Measured properties

- KH2PO4 (tetragonal, 298 K): elastic constant C33 (measured) 56.7 GPa
- LiTaO3 (constant electric field, 298 K): elastic constant C33 (measured) 271 GPa
- Zr (P63/mmc, hcp): elastic constant C33 (measured) 165 GPa
- UPt3 (P63/mmc, hexagonal, 300 K): elastic constant C33 (measured) 293 GPa
- Mg2SiO4 (β): elastic constant C33 (measured) 273 GPa
- CdS (hexagonal, constant electric field): elastic constant C33 (measured) 93.8 GPa
- La3Ga5SiO14 (langasite, 298 K): elastic constant C33 (measured) 268.3 GPa
- SiO2 (α-quartz): elastic constant C33 (measured) 107.2 GPa
- BeO (hexagonal, 298 K): elastic constant C33 (measured) 494 GPa
- C (polycrystal, graphite, HOPG, fast-neutron irradiated): elastic constant C33 (measured) 35 GPa
- Tl (P63/mmc, hcp, 300 K): elastic constant C33 (measured) 52.8 GPa
- Be3Al2Si6O18 (beryl, 298 K): elastic constant C33 (measured) 283.4 GPa
- Al2O3 (corundum, 293 K): elastic constant C33 (measured) 498 GPa
- BeO (P63mc, wurtzite, 298 K): elastic constant C33 (measured) 491.6 GPa
- PbTiO3 (tetragonal): elastic constant C33 (measured) 66 GPa
- Mg (hexagonal): elastic constant C33 (measured) 58.7 GPa
- Mg (P63/mmc, hcp, adiabatic, 298 K): elastic constant C33 (measured) 61.35 GPa
- ZnS (P63mc, wurtzite): elastic constant C33 (measured) 140.2 GPa
- Si3N4 (P63/m, β): elastic constant C33 (measured) 600 GPa
- Sb (rhombohedral): elastic constant C33 (measured) 44.6 GPa
- Er (hexagonal, 298 K): elastic constant C33 (measured) 84.7 GPa
- Mg (hexagonal): elastic constant C33 (measured) 66.45 GPa
- Gd: elastic constant C33 (measured) 71.2 GPa
- Be (hexagonal, adiabatic, 300 K): elastic constant C33 (measured) 336.4 GPa